Cs (Im-3m, bcc, electrical conductivity, 300 K) | measured | resistivity 20 μΩ cm
CeC2 (tetragonal) | measured | resistivity 59 μΩ cm
NbB2 (probably sintered sample, 298 K) | measured | resistivity 25.7 μΩ cm
Zn (in the basal plane, 273 K) | measured | resistivity 5.39 μΩ cm
Ti (assessed value for pure titanium, 298 K) | measured | resistivity 42 μΩ cm
TiSi2 (Fddd, film, C54, approximate typical value for low-resistivity silicide film) | measured | resistivity 15 μΩ cm
In (face-centered tetragonal, 273 K) | measured | resistivity 8.37 μΩ cm
Ag0.990Pd0.010 (293 K) | measured | resistivity 2.007 μΩ cm
La (polycrystal, 573.2 K) | measured | resistivity 83 μΩ cm
Cu (oxygen-free high-conductivity copper, 76 K) | measured | resistivity 0.2 μΩ cm
Tb (electrical conductivity, 298 K) | measured | resistivity 110 μΩ cm
MgB2 (P6/mmm, AlB2 type, 273 K) | measured | resistivity 8 μΩ cm
Ti (polycrystal, 273 K) | measured | resistivity 39.4 μΩ cm
Cu (commercial purity, 298 K) | measured | resistivity 1.71 μΩ cm
TiC (ceramic, hot-pressed) | measured | resistivity 105 μΩ cm
NbN (approximate value) | measured | resistivity 50 μΩ cm
Sc (298 K) | measured | resistivity 51.4 μΩ cm
Al (273 K) | measured | resistivity 2.41 μΩ cm
Tc (P63/mmc, hcp, 298 K) | measured | resistivity 14.9 μΩ cm
W (bcc, 298 K) | measured | resistivity 5.4 μΩ cm
Cd (drawn, 173.15 K) | measured | resistivity 4.8 μΩ cm
Ga (along b, 293 K) | measured | resistivity 8.1 μΩ cm
Cu0.840Ni0.160 (273 K) | measured | resistivity 19.63 μΩ cm
Ni (electrical conductivity, 298 K) | measured | resistivity 6.85 μΩ cm
Cu0.8926Ni0.1074 (400 K) | measured | resistivity 14.81 μΩ cm
Fe29Ni49P14B6Si2 (amorphous) | measured | resistivity 150 μΩ cm
Ag0.8Pd0.2 (77 K) | measured | resistivity 12 μΩ cm
Pt (polycrystal, interconnect wire) | measured | resistivity 10.6 μΩ cm
Fe0.512Ni0.488 (polycrystal, wrought, nominal Fe-50% Ni by weight) | measured | resistivity 50 μΩ cm
Ca | measured | resistivity 3.431 μΩ cm
As (ideal, residual resistivity subtracted, 273 K) | measured | resistivity 26 μΩ cm
Pt0.899Ir0.101 (nominal 10 wt% Ir, 273 K) | measured | resistivity 24.8 μΩ cm